Laboratory data

## (Cr1.01Sb)0.4(Fe1.22Sb)0.6
Lab-measured results
Curie temperature: 90 K

## GdMnSi (P4/nmm, PbFCl type, approximate value)
Lab-measured results
Curie temperature: 295 K

## La0.667Sr0.333CoO3
Lab-measured results
Curie temperature: 227 K

## Fe0.12Pt0.88 (disordered fcc, approximate value and composition)
Lab-measured results
Curie temperature: 200 K

## Fe1.67Sn (P63/mmc, B8_2)
Lab-measured results
Curie temperature: 583 K

## Tb(OH)3
Lab-measured results
Curie temperature: 3.72 K

## La0.67Pb0.33MnO3
Lab-measured results
Curie temperature: 360 K

## TbN (Fm-3m, powder, NaCl type)
Lab-measured results
Curie temperature: 43 K

## HoRh4B4
Lab-measured results
Curie temperature: 6.8 K

## La0.8Na0.2Mn0.97Bi0.03O3
Lab-measured results
Curie temperature: 320 K

## Sr4Ru3O10 (Ruddlesden-Popper n=3)
Lab-measured results
Curie temperature: 104 K

## NdMn2Ge1.6Si0.4 (approximate; antiferromagnetic to canted ferromagnetic Mn order on cooling)
Lab-measured results
Curie temperature: 330 K

## Nd(Co0.56Fe0.44)9Si2 (I41/amd, polycrystal, BaCd11-derived tetragonal)
Lab-measured results
Curie temperature: 521 K

## Fe3B7O13I (boracite, weak ferromagnet)
Lab-measured results
Curie temperature: 30 K

## Cd0.993In0.007Cr2Se4 (in 0.9 kOe field, extrapolated from steepest part of magnetization curve)
Lab-measured results
Curie temperature: 139.5 K

## UGaPt (P-62m, Fe2P type)
Lab-measured results
Curie temperature: 68 K

## Fe5Si3 (η, hexagonal)
Lab-measured results
Curie temperature: 373 K

## Dy0.36Er0.24Gd0.4Co2 (F-43m, polycrystal, cubic C15 superstructure, upper transition T2; second magnetic transition at lower temperature)
Lab-measured results
Curie temperature: 264 K

## NiPtF6 (R-3, LiSbF6 type)
Lab-measured results
Curie temperature: 8 K

## La0.7Ca0.3MnO3 (film, epitaxial film, BaTiO3 substrate stretched)
Lab-measured results
Curie temperature: 195 K

## Y3Co0.5Ni12.5B2
Lab-measured results
Curie temperature: 94 K

## Cr5S6 (ferrimagnetic between 170 and 305 K)
Lab-measured results
Curie temperature: 305 K

## Y0.9Ce0.1CoO3
Lab-measured results
Curie temperature: 7 K

## Co5La
Lab-measured results
Curie temperature: 834 K

## SrRuO3
Lab-measured results
Curie temperature: 160 K

## HoMo6S8 (Chevrel phase, oscillatory ferromagnetic order)
Lab-measured results
Curie temperature: 0.75 K

## LaCo12B6
Lab-measured results
Curie temperature: 160 K

## La0.65Ca0.3Na0.05MnO3 (Pnma, polycrystal, orthorhombic perovskite, in 50 mT)
Lab-measured results
Curie temperature: 295 K

## GdNiGa (listed as T_C or temperature of peak magnetocaloric effect)
Lab-measured results
Curie temperature: 30 K

## HoP (Fm-3m, NaCl type)
Lab-measured results
Curie temperature: 6 K

## Er1.6Pr0.4Co13Fe4 (P63/mmc, Th2Ni17 type)
Lab-measured results
Curie temperature: 1180 K

## Zn0.95Co0.05O (film)
Lab-measured results
Curie temperature: 150 K